Values from experiment

Researchers measured Bi2Sr2Ca0.4Y0.6Cu2O8.44 (Bi-2212, average cell of modulated structure) and found that its unit cell is a = 5.45 Å, b = 5.44 Å, c = 30.42 Å.

When Ca2Al2Si3O10(OH)2 (prehnite) is measured, the unit cell is a = 4.64 Å, b = 5.48 Å.